Laboratory data

| formula | unit cell, measured |
|---|---|
| Ca0.96Na0.04Al1.96Si2.04O8 (anorthite, natural eucrite meteorite plagioclase, An95.6 Ab4.4, triclinic) | a = 8.19 Å, b = 12.9 Å, c = 14.18 Å |
| SrTe (Fm-3m, rock salt) | a = 6.65 Å |
| Ti5Si3 (P63/mcm, Mn5Si3 type) | a = 7.43 Å |
| KMn0.5Zn0.5F3 (powder, cubic perovskite) | a = 4.11 Å |
| GaAs (zincblende) | a = 5.65 Å |
| Sr2(BN2)F (orthorhombic) | a = 9.89 Å, b = 3.9 Å, c = 10.19 Å |
| Na0.67Ni0.33Mn0.67O2 (P63/mmc, P2) | a = 2.88 Å, c = 11.16 Å |
| Ag2Te (low-temperature monoclinic, 295 K) | a = 8.16 Å, b = 4.47 Å, c = 8.98 Å |